CeIn3S6 (Pbam, orthorhombic, directly measured density) | experimental | density 4.38 g/cm³
FeSi2 (tetragonal) | experimental | density 4.75 g/cm³
Mg3SO4B2O4(OH)2(H2O)4 (sulfoborite) | experimental | density 2.44 g/cm³
Pm2(SO4)3(H2O)8 (monoclinic) | experimental | density 2.9 g/cm³
Al2O3 (R-3c, corundum, X-ray density from cell volume) | experimental | density 3.986 g/cm³
CaAl2Si7O18(H2O)6 (Cm, heulandite) | experimental | density 2.15 g/cm³
Pr2(SO4)3(H2O)8 | experimental | density 2.83 g/cm³
LaSF (P4/nmm, tetragonal PbFCl type) | experimental | density 5.54 g/cm³
B2O3 (amorphous) | experimental | density 1.843 g/cm³
B (C-1708 (cubic)) | experimental | density 2.367 g/cm³
Nb3Si (P42/n, Ti3P type) | experimental | density 7.52 g/cm³
PbMnO2(OH) (P2, quenselite) | experimental | density 6.84 g/cm³